Ni2InP (monoclinic) by measurement -> melting point 526 °C
Sn (IPTS-68 scale) by measurement -> melting point 231.97 °C
PbS (probably slightly Pb-rich) by measurement -> melting point 1115 °C
PSF2Cl by measurement -> melting point -155.2 °C
K2UCl5 by measurement -> melting point 625 °C
SF6 (triple point, under own vapour pressure) by measurement -> melting point -50.8 °C
CrCl3(H2O)6 (green, [Cr(H2O)4Cl2]Cl.2H2O) by measurement -> melting point 95 °C
N2O3 (solid) by measurement -> melting point -103 °C
SnCl2 by measurement -> melting point 247.1 °C
(PNCl2)4 (P42/n) by measurement -> melting point 123.5 °C
NH4NO3 (solid) by measurement -> melting point 170.4 °C
MgO by measurement -> melting point 2830 °C